Measured properties

In the laboratory, Fe2O3 (hematite, natural crystal, slightly imperfect) shows an elastic constant C44 of 85.3 GPa.
In the laboratory, V3Si (Pm-3n, A15) shows an elastic constant C44 of 81 GPa.
According to lab measurements, Ar (solid, 82.3 K) has an elastic constant C44 of 1.12 GPa.
In the laboratory, RbAl(SO4)2(H2O)12 (298 K) shows an elastic constant C44 of 8.44 GPa.
In the laboratory, Pd (Fm-3m, fcc, 298 K) shows an elastic constant C44 of 71.7 GPa.
In the laboratory, LiNbO3 (constant electric field) shows an elastic constant C44 of 60 GPa.
In the laboratory, SnTe (Fm-3m, 298 K) shows an elastic constant C44 of 11.72 GPa.
According to lab measurements, Ge (293 K) has an elastic constant C44 of 67 GPa.